Experiments find that Cu2O (2p1/2, C1s at 285.0 eV, for Cu) has a core-level binding energy of 952.3 eV.